Measurements on Rb2CuFe(CN)6 (perovskite) yield a unit cell of a = 10 Å.
Measurements on YPtSn (P-62m, Fe2P type) yield a unit cell of a = 7.43 Å, c = 3.99 Å.
Measurements on TiTe2 (P-3m1, CdI2 type) yield a unit cell of a = 3.79 Å, c = 6.45 Å.
Measurements on ZrCr2 (P63/mmc, C14, unbaked) yield a unit cell of c = 8.27 Å.
By experiment, one obtains for Th0.133La0.867O1.5665 (ψ3 (9R), approximate composition, hexagonal cell) a unit cell of a = 3.97 Å, c = 28.4 Å.
By experiment, one obtains for EuCl3 (P63/m, hexagonal) a unit cell of a = 7.38 Å, c = 4.13 Å.
By experiment, one obtains for Mo2C (β, hexagonal) a unit cell of a = 3 Å, c = 4.73 Å.
Measurements on FeO (Fm-3m, wüstite, actual composition about Fe0.95O) yield a unit cell of a = 4.31 Å.
Measurements on NaAl11O17 (beta alumina, ideal formula; beta alumina normally has excess cation) yield a unit cell of a = 5.59 Å, c = 22.53 Å.
By experiment, one obtains for FeO (cubic) a unit cell of a = 4.28 Å.
By experiment, one obtains for In(In0.5Al0.5)O3(ZnO)13 (monoclinic, subcell of modulated structure, gamma = 87 deg) a unit cell of a = 5.7 Å, b = 40 Å, c = 3.3 Å.
By experiment, one obtains for Na2GeS3 (monoclinic) a unit cell of b = 15.29 Å.
Measurements on CaSnO3 (E2_1 (perovskite type)) yield a unit cell of a = 3.93 Å.
Measurements on BaGa12O19 (P63/mmc, magnetoplumbite) yield a unit cell of a = 5.82 Å, c = 23 Å.
Measurements on Dy2Co7B3 (P6/mmm, 298 K) yield a unit cell of a = 5.05 Å.
Measurements on CrI3 (AlCl3 type) yield a unit cell of a = 6.86 Å, b = 11.88 Å, c = 7.01 Å.
By experiment, one obtains for Y (cph) a unit cell of a = 3.65 Å.
Measurements on Pr2O3 (P-3m1, hexagonal La2O3 type) yield a unit cell of a = 3.85 Å, c = 6 Å.
Measurements on Na3UO4 (powder, cubic NaCl type, cubic indexing uncertain, NaCl-type cell) yield a unit cell of a = 4.77 Å.
By experiment, one obtains for Mn2O3 (bixbyite, cubic) a unit cell of a = 9.41 Å.
Measurements on CsGaGeSe4 (orthorhombic) yield a unit cell of a = 17.77 Å, b = 7.52 Å, c = 12.64 Å.
By experiment, one obtains for N2 (P63/mmc, β, hexagonal close-packed) a unit cell of a = 4.04 Å, c = 6.6 Å.
By experiment, one obtains for La0.85Ba0.15Fe0.15Mn0.85O3 (R-3c, powder, rhombohedral perovskite) a unit cell of a = 5.56 Å, c = 13.47 Å.
By experiment, one obtains for BI3 (P63/m) a unit cell of a = 6.99 Å, c = 7.36 Å.